[measured] Mg2B6O11(H2O)15 (at 589 nm, kurnakovite, single listed value): refractive index = 1.51
[measured] LiNbO3 (at 600 nm, rhombohedral, in the basal plane, 298 K): refractive index = 2.297
[measured] BaCu3(VO4)2(OH)2 (at 589 nm, vésignieite, greatest principal value): refractive index = 2.08
[measured] Na4BeAlSi4O12Cl (at 589 nm, beryllosodalite, tetragonal, along c): refractive index = 1.502
[measured] Mg6(OH)8Si4O10 (at 589 nm, antigorite, greatest principal value): refractive index = 1.571
[measured] SnS2 (in the basal plane): refractive index = 2.85
[measured] Al (at 12.4 nm): refractive index = 0.9906
[measured] KNO3 (Pnma, at 687 nm, niter, greatest principal value): refractive index = 1.4994
[measured] TlGa(SO4)2(H2O)12 (at 486.1 nm, alum): refractive index = 1.5139
[measured] Mg3La2(NO3)12(H2O)24 (at 486 nm, in the basal plane): refractive index = 1.5319
[measured] CaTiO3 (mean index, visible light): refractive index = 2.35
[measured] CaO (lime, average index): refractive index = 1.84